Q: What density has been measured for Pt0.826Rh0.174 (10% Rh, taken as weight percent)?
A: 20 g/cm³.

Task: give the experimental result for MnTe (hexagonal, 298 K).
Answer: density 6 g/cm³